Measured properties

formula, source, standard entropy [J/(mol K)]
PtTe2 (298 K), measured, 120.9
Nd2O3 (298.15 K), measured, 158.57
"Ca2SiO4 (olivine, 298 K)", measured, 120.5
"Rh (Fm-3m, fcc, 298.15 K)", measured, 31.54
BaSO4 (298 K), measured, 132.3
W (298.15 K), measured, 33.47
"VSi2 (hexagonal, 298 K)", measured, 59
NiSO4 (298.15 K), measured, 92